CaO (298 K) by measurement -> density 3.3 g/cm³
CaNi5 by measurement -> density 6.5 g/cm³
AlN (ceramic, translucent commercial grade) by measurement -> density 3.25 g/cm³
H2Mn5(PO4)4(H2O)4 (hureaulite, natural mineral, specific gravity) by measurement -> density 3.149 g/cm³